Values from experiment

compound	work function (measured) [eV]
Al (approximate value)	4.2
WO3 (film, polycrystalline thin film)	6.8
W ((110) face, effective thermionic (Richardson) value, 1860 to 2260 K)	5.2
Zn	4.3
Pt (effective work function)	5.3
Pt (approximate value)	5.4
Bi (rhombohedral)	4.3
W (clean hot wire)	4.6
U (polycrystal, preferred literature value)	3.5
U (value at 0 K)	3.3
Fe (Im-3m, bcc)	4.5
InAs	5.1
Bi (rhombohedral)	4.2
Cu (Fm-3m, (110) face, fcc)	4.5
CrB2 (thermionic constant term)	3.4
W	4.8